CaO (Fm-3m, rock salt, adiabatic, 273 K) | measured | bulk modulus 109 GPa
KI (Fm-3m, rock salt, adiabatic, 295 K) | measured | bulk modulus 12 GPa